Ba0.85Ca0.15Ti0.9Zr0.1O3 (rhombohedral-orthorhombic-tetragonal coexistence, with 0.5 wt% Li2CO3 added) by measurement -> ferroelectric Curie temperature 70 °C